Values from experiment

| formula | thermal conductivity [W/(m K)], measured |
|---|---|
| BeO (ceramic, 99.5% pure, 473 K) | 151 |
| Mo0.817W0.183 (0.01 mass% C, 673 K) | 120 |
| U0.8Pu0.2O2 (Fm-3m, fluorite, 1000 K) | 2.6 |
| Si (bulk, approximate, 298 K) | 140 |
| Mg2Al4Si5O18 (ceramic, cordierite, substrate ceramic, 298 K) | 2 |
| C (Fd-3m, diamond, approximate value) | 2500 |
| Rb (273 K) | 56 |
| C (graphite, pyrolytic graphite, along c, 573.2 K) | 2.8 |
| Sn (solid at melting point, 505 K) | 60 |
| Gd3Ga5O12 (undoped) | 8.2 |
| ThO2 (1273 K) | 3 |
| Li (200 K) | 88 |
| Zn(NO3)2(H2O)6 | 1 |
| AlN (ceramic, sintered filler grain, 5 wt% Y2O3 sintering aid) | 266 |
| Ta (293 K) | 56 |
| Cu (99.999% purity) | 398 |